Cu (whisker) | measured | density 8.9 g/cm³
Fe4Be3(SiO4)3S (danalite, calculated from X-ray cell) | measured | density 3.4 g/cm³
CaSO4(H2O)2 (C2/c, gypsum, calculated from X-ray cell) | measured | density 2.3 g/cm³
Mg (polycrystal, 98.5% purity, hot extruded, 0.07% porosity) | measured | density 1.7 g/cm³
KNO3 (niter, orthorhombic) | measured | density 2.1 g/cm³
NiCO3(H2O)6 (hellyerite) | measured | density 2 g/cm³
As4O6 (specific gravity 60/60 F, 289 K) | measured | density 3.9 g/cm³
HgAl2Te4 (defect chalcopyrite, structure assignment marked uncertain) | measured | density 5.8 g/cm³
Zn3In2S6 (hexagonal, calculated from lattice parameters) | measured | density 4.3 g/cm³
Cu5FeS4 (Pbca, bornite, calculated from X-ray cell) | measured | density 5.1 g/cm³
Cu2CdSnSe4 | measured | density 5.8 g/cm³
Ta (listed as specific gravity) | measured | density 17 g/cm³